| compound | heat of adsorption [kJ/mol], measured |
|---|---|
| Fe (polycrystal, initial heat, dissociative chemisorption, for N2, 973 to 1173 K) | 203 |
| Co (zero coverage, for H2) | 105 |
| Au (for Tl) | 270 |
| Mo (dissociative adsorption, for CO, 298 K) | 334.7 |
| Cr2O3 ((001) face, molecular chemisorption, for CO) | 45 |
| Pt ((100) face, low coverage, unreconstructed (1x1) surface, for CO) | 156 |
| Ni (for H2) | 96 |
| Ni ((110) face, desorption energy, coverage 0-0.47, for N2, 140 K) | 42 |
| Pt ((111) face, zero coverage, annealed surface with perfect (1x1) LEED pattern, for H2) | 41.2 |
| Ag (molecular adsorption, for CO) | 27 |
| W (for O2) | 812 |
| Au (very low coverage, for Pb) | 234 |